Measured properties

- Al2O3 (ceramic, corundum, 298 K): thermal conductivity (measured) 0.192 W/(cm K)
- Al2O3 (ceramic, 300 K): thermal conductivity (measured) 0.37 W/(cm K)
- Te (along c, 373.2 K): thermal conductivity (measured) 0.0292 W/(cm K)
- Fe3O4 (magnetite, annealed, vacancy concentration 2e17 cm-3, 195.8 K): thermal conductivity (measured) 0.071 W/(cm K)
- Ge (intrinsic, 300 K): thermal conductivity (measured) 0.58 W/(cm K)
- B4C (ceramic, hot-pressed, density 2.5 g/cm3, 618.2 K): thermal conductivity (measured) 0.206 W/(cm K)
- SiC (F-43m, polycrystal, β (cubic), made by pyrolysis of chlorosilanes, 37.5 K): thermal conductivity (measured) 2.13 W/(cm K)
- SiO2 (quartz, at 273 or 293 K, in the basal plane): thermal conductivity (measured) 0.074 W/(cm K)
- NiO (310 K): thermal conductivity (measured) 0.37 W/(cm K)
- PuO2 (Fm-3m, fluorite, 1473 K): thermal conductivity (measured) 0.025 W/(cm K)
- TiSi (polycrystal, 1173 K): thermal conductivity (measured) 0.154 W/(cm K)
- Pb (at least 99.9% pure, 14 K): thermal conductivity (measured) 0.94 W/(cm K)
- MgO (90 K): thermal conductivity (measured) 3.4 W/(cm K)
- ZnO (ceramic, sintered, density 5.28 g/cm3, 380.2 K): thermal conductivity (measured) 0.236 W/(cm K)
- LaF3 (77.7 K): thermal conductivity (measured) 0.0777 W/(cm K)
- Al2O3 (1073 K): thermal conductivity (measured) 0.07 W/(cm K)
- Ni (high-purity, 300 K): thermal conductivity (measured) 0.907 W/(cm K)
- Fe (purity at least 99.9%, 1000 K): thermal conductivity (measured) 0.326 W/(cm K)
- SiO2 (amorphous, film, thermally grown): thermal conductivity (measured) 0.0138 W/(cm K)
- Pd (technically pure, 298 K): thermal conductivity (measured) 0.71 W/(cm K)
- Mn3O4 (ceramic, fired at 1547 K, bulk density 4.21 g/cm3, not fully dense, 317.6 K): thermal conductivity (measured) 0.0343 W/(cm K)
- C (P63/mmc, graphite, highest reported value, in the basal plane, 298 K): thermal conductivity (measured) 30 W/(cm K)
- Ge (solid near its melting point): thermal conductivity (measured) 0.16 W/(cm K)
- GaAs (F-43m, zincblende, 300 K): thermal conductivity (measured) 0.45 W/(cm K)